Values from experiment

compound & method & linear thermal expansion coefficient [10⁻⁶/K] \\
\hline
Pr (P63/mmc, α, double close-packed hexagonal, along a, 297 K) & experiment & 4.5 \\
AlN (P63mc, wurtzite, 298 to 473 K) & experiment & 3.5 \\
CaF2 & experiment & 18.38 \\
W (at STP) & experiment & 4.5 \\
Cu (heavily rounded value) & experiment & 17 \\
GaN (along c, 100 K) & experiment & 1.1 \\
UO2 (293 K) & experiment & 9.36 \\
Ti (500 K) & experiment & 9.9 \\
LiCaAlF6 (P-31c, colquiriite, along c) & experiment & 3.6 \\
Al (fcc, 293 to 473 K) & experiment & 24.56 \\
SiC (773 K) & experiment & 5 \\
V (294 K) & experiment & 8.94 \\
SiO2 (quartz, along c, 85 K) & experiment & 2.6 \\
Sr5(PO4)3Br (apatite, along a, 298 to 1173 K) & experiment & 15.9 \\
BaWO4 (along c) & experiment & 31.2 \\
H2O (P63/mmc, ice Ih, 273.15 K) & experiment & 56.5 \\